Reported measurements

TlBa2CuO5 (tetragonal) by measurement -> unit cell a = 3.86 Å, c = 9.5 Å
ThSb (Fm-3m, B1) by measurement -> unit cell a = 6.305 Å
SrRuO3 (GdFeO3 type, orthorhombic, Pbnm setting) by measurement -> unit cell a = 5.53 Å, b = 5.57 Å, c = 7.85 Å
FeS (troilite) by measurement -> unit cell a = 5.968 Å, c = 11.761 Å
PbCl(OH) (laurionite) by measurement -> unit cell a = 7.1 Å, b = 9.7 Å, c = 4.05 Å
NdMn2Si2 (I4/mmm, powder, ThCr2Si2 type, 293 K) by measurement -> unit cell c = 10.522 Å
Na2CaMg5Si8O22(OH)2 (richterite) by measurement -> unit cell a = 9.89 Å, b = 17.96 Å, c = 5.26 Å
XeO2F2 (orthorhombic) by measurement -> unit cell a = 6.443 Å, b = 6.288 Å, c = 8.312 Å
ScAu2 (I4/mmm, MoSi2 type) by measurement -> unit cell a = 3.508 Å, c = 8.725 Å
TiO2 by measurement -> unit cell a = 4.59 Å, c = 2.96 Å
NdAu0.6Ga3.4 (I4/mmm, Al4Ba type) by measurement -> unit cell a = 4.312 Å, c = 10.301 Å
GdCo2B2 (I4/mmm, 298 K) by measurement -> unit cell a = 3.575 Å
MnS (P63mc, γ, wurtzite) by measurement -> unit cell a = 3.98 Å, c = 6.44 Å
Sc7As3 (I4/mcm, tetragonal) by measurement -> unit cell a = 14.375 Å, c = 8.028 Å
PaO2 by measurement -> unit cell a = 5.505 Å
(NH4)3Rh(NO2)6 (Fm-3) by measurement -> unit cell a = 10.93 Å
K2Zn(NH2)4 (monoclinic) by measurement -> unit cell a = 7.465 Å, b = 7.007 Å, c = 13.276 Å
SrNbO3 (orthorhombic, Pnma setting) by measurement -> unit cell a = 5.689 Å, b = 8.068 Å, c = 5.694 Å
CrSe2 (P-3m1, monolayer, 1T, MBE-grown, coexisting with 1T'' phase) by measurement -> unit cell a = 3.3 Å
PrNi4B (P6/mmm, 298 K) by measurement -> unit cell c = 6.951 Å
Na3Ca3GaP4 (hexagonal, 200 K) by measurement -> unit cell a = 9.174 Å, c = 7.035 Å
AcOCl (P4/nmm, PbFCl type) by measurement -> unit cell a = 4.24 Å, c = 7.07 Å
U (β, 973 K) by measurement -> unit cell a = 10.754 Å, c = 5.623 Å
Ga2InPSe3 (polycrystal, cubic) by measurement -> unit cell a = 5.53 Å